Experimental results

CaCO3 (at 2000 nm, hexagonal, along c, 298 K) | measured | refractive index 1.5
Ba2NaNb5O15 (middle principal value) | measured | refractive index 2.3
Al2SiO4F2 (topaz, mean of principal indices) | measured | refractive index 1.6
Sr0.75Ba0.25Nb2O6 (at 633 nm, tetragonal 4mm, along c) | measured | refractive index 2.3